## Bi2Te3 (rhombohedral)
Lab-measured results
temperature slope of the gap: -0.1 meV/K

## ZnS (P63mc, wurtzite, at Gamma)
Lab-measured results
temperature slope of the gap: -0.38 meV/K

## GaSb (linear fit around 300 K, 300 K)
Lab-measured results
temperature slope of the gap: -0.38 meV/K

## CdTe (from extrapolation, reflectance)
Lab-measured results
temperature slope of the gap: -0.3 meV/K

## CdSb (Pbca, orthorhombic)
Lab-measured results
temperature slope of the gap: -0.54 meV/K

## PbSe (optical absorption edge, 77 to 300 K)
Lab-measured results
temperature slope of the gap: 0.4 meV/K

## ZnTe (F-43m, zincblende)
Lab-measured results
temperature slope of the gap: -0.55 meV/K

## InP (F-43m, zincblende, 300 K)
Lab-measured results
temperature slope of the gap: -0.36 meV/K

## HgTe (inverted (negative) gap)
Lab-measured results
temperature slope of the gap: 0.6 meV/K

## AlSb (indirect gap, Faraday rotation, 77 to 296 K)
Lab-measured results
temperature slope of the gap: -0.35 meV/K

## SiC (P63mc, 6H, indirect gap, 223 to 623 K)
Lab-measured results
temperature slope of the gap: -0.38 meV/K

## Ge (linear, around room temperature, 300 K)
Lab-measured results
temperature slope of the gap: -0.37 meV/K

## Si (gap to [100] conduction band minimum)
Lab-measured results
temperature slope of the gap: -0.25 meV/K

## PbTe (optical absorption edge, 77 to 300 K)
Lab-measured results
temperature slope of the gap: 0.4 meV/K

## InSb (F-43m, zinc blende, 300 K)
Lab-measured results
temperature slope of the gap: -0.3 meV/K

## AlP (F-43m, zinc blende, 300 K)
Lab-measured results
temperature slope of the gap: -0.35 meV/K

## GaAs (F-43m, (000) minimum)
Lab-measured results
temperature slope of the gap: -0.5 meV/K

## CdTe (cubic, absorption edge shift, 800 K)
Lab-measured results
temperature slope of the gap: -0.54 meV/K

## ZnTe (F-43m, sphalerite)
Lab-measured results
temperature slope of the gap: -0.5 meV/K

## InSb (at Gamma)
Lab-measured results
temperature slope of the gap: -0.29 meV/K

## GaAs (zincblende, 300 K)
Lab-measured results
temperature slope of the gap: -0.4 meV/K

## Ge (linear temperature dependence)
Lab-measured results
temperature slope of the gap: -0.34 meV/K

## PbTe
Lab-measured results
temperature slope of the gap: 0.43 meV/K

## InP (F-43m, zincblende, direct, optical absorption, 6 to 300 K)
Lab-measured results
temperature slope of the gap: -0.29 meV/K

## EuSe (slope of the optical absorption threshold, optical absorption threshold)
Lab-measured results
temperature slope of the gap: -0.32 meV/K